Researchers measured Si (300 K) and found that its linear thermal expansion coefficient is 2.612 10⁻⁶/K.
When BN (wurtzite, 296 K) is measured, the linear thermal expansion coefficient is 2.7 10⁻⁶/K.
Researchers measured ZnFe2O4 (298 to 773 K) and found that its linear thermal expansion coefficient is 9.05 10⁻⁶/K.
When Ti (578 K) is measured, the linear thermal expansion coefficient is 8.83 10⁻⁶/K.
Researchers measured La (1000 K) and found that its linear thermal expansion coefficient is 11.3 10⁻⁶/K.
When Al2O3 is measured, the linear thermal expansion coefficient is 7.32 10⁻⁶/K.
When SiC is measured, the linear thermal expansion coefficient is 3.06 10⁻⁶/K.
When Te (trigonal, in the basal plane, 293 to 373 K) is measured, the linear thermal expansion coefficient is 27.2 10⁻⁶/K.
Researchers measured RbBr (80 K) and found that its linear thermal expansion coefficient is 27.2 10⁻⁶/K.
When Gd3Ga5O12 (100 K) is measured, the linear thermal expansion coefficient is 2.82 10⁻⁶/K.
When Ir (fcc, 293 to 373 K) is measured, the linear thermal expansion coefficient is 6.8 10⁻⁶/K.
Researchers measured NiSi2 and found that its linear thermal expansion coefficient is 12.06 10⁻⁶/K.
Researchers measured Zn (along c, 273 to 523 K) and found that its linear thermal expansion coefficient is 56 10⁻⁶/K.
Researchers measured SiC (polycrystal, CVD, 293 K) and found that its linear thermal expansion coefficient is 3.3 10⁻⁶/K.
Researchers measured C (diamond, 100 K) and found that its linear thermal expansion coefficient is 0.05 10⁻⁶/K.
When Si (diamond cubic, 300 K) is measured, the linear thermal expansion coefficient is 2.6 10⁻⁶/K.
Researchers measured KI (273 K) and found that its linear thermal expansion coefficient is 38 10⁻⁶/K.
Researchers measured Al2SiO4F2 (topaz, along acute bisectrix, 313 K) and found that its linear thermal expansion coefficient is 5.92 10⁻⁶/K.
Researchers measured CeSn3 (provisional reference values, 293 K) and found that its linear thermal expansion coefficient is 23.3 10⁻⁶/K.
When Co (P63/mmc, hcp) is measured, the linear thermal expansion coefficient is 12.3 10⁻⁶/K.
Researchers measured NbC and found that its linear thermal expansion coefficient is 7.38 10⁻⁶/K.
When SiO2 (amorphous, fused silica (transparent), 273 to 1273 K) is measured, the linear thermal expansion coefficient is 0.54 10⁻⁶/K.
Researchers measured U (α, along b, 298 to 373 K) and found that its linear thermal expansion coefficient is -0.68 10⁻⁶/K.
When WSi2 (tetragonal, 273 to 1273 K) is measured, the linear thermal expansion coefficient is 7 10⁻⁶/K.